Measured properties

- SiC (P63mc, film, (0001) face, 1.4e+18 carriers per cm³, 6H, n-type epilayer, Si-face, as-deposited Ti/TiN/Pt contact, with Ti): Schottky barrier for electrons (experimental) 0.82 eV
- GaAs (film, (001) face, 2e+17 carriers per cm³, n-type, (4x6) Ga-rich surface, 1x6 interfacial superstructure, with Sb): Schottky barrier for electrons (experimental) 0.8 eV
- InP ((110) face, n-type, atomically clean surface, with Cu, 300 K): Schottky barrier for electrons (experimental) 0.49 eV
- Si (n-type, highest reported value, with Ir, 300 K): Schottky barrier for electrons (experimental) 0.77 eV
- GaP (chemically prepared surface, with Mg, 298 K): Schottky barrier for electrons (experimental) 1.1 eV
- Si ((110) face, n-type, epitaxial (110), tentatively 8-fold interface, with CoSi2): Schottky barrier for electrons (experimental) 0.7 eV
- GaN (n-type, ideality factor 1.5, with Nb): Schottky barrier for electrons (experimental) 0.63 eV
- GaAs ((100) face, n-type, clean surface, with Mg): Schottky barrier for electrons (experimental) 0.62 eV